composition, source, thermal conductivity [W/(m K)]
SiC (293 K), experimental, 114
Fe (1073 K), experimental, 30
"SiC (ceramic, 293 K)", experimental, 146
"KAl3Si3O10(OH)2 (muscovite, perpendicular to the layers, along c)", experimental, 0.84
"Sc (P63/mmc, polycrystal, hcp, recommended average, 1000 K)", experimental, 18
"Cd (polycrystal, redistilled, cast, 173 K)", experimental, 97
"Ir (highest-purity specimen, 500 K)", experimental, 140
"Al2O3 (R-3c, corundum, 1273 K)", experimental, 5.8
"Al2O3 (sapphire, along c, 80 K)", experimental, 1100
"W (bcc, 293 K)", experimental, 177
"H2O (hexagonal ice, along c, 273 K)", experimental, 2.3
ThO2 (400 K), experimental, 10
Bi2Te3, experimental, 1.8
ZnS (grade ZnS(m)), experimental, 27
SiC (hexagonal), experimental, 400
Nb (1600 K), experimental, 67
Ag (298 K), experimental, 430
SiO2 (amorphous), experimental, 1.8
"Pb (very pure, 373 K)", experimental, 33
V (673 K), experimental, 34
"ZnO (film, Al-doped, no SnO2 added, cross-plane, thin film on silica)", experimental, 8.9
"CaCO3 (calcite, along c, 273 K)", experimental, 5.4
"Ti (polycrystal, commercially pure, wrought, 298 K)", experimental, 16
Si3N4 (293 K), experimental, 30
"Na2Mg3Al2Si8O22(OH)2 (polycrystal, glaucophane, 298 K)", experimental, 2.2
Mg (500 K), experimental, 151
"Fe0.923Si0.077 (approximate, composition from weight percent, 373 K)", experimental, 24
"Ag6.5Sb6.5Ge37Te50 (cubic, 750 K)", experimental, 1.5
"Nb (normal state; typical value, depends on purity and specimen size, 1 K)", experimental, 25
"Ni (commercially pure, 293 K)", experimental, 83
"Ti4AlN2.9 (413 MAX phase, lattice part, 298 K)", experimental, 9.2
"Cu0.53Ni0.47 (constantan, 55/45 by weight, 300 K)", experimental, 23